Experimental results

[measured] Sr(Sr0.5Re0.5)O3 (tetragonal perovskite): unit cell = a = 8.41 Å, c = 8.13 Å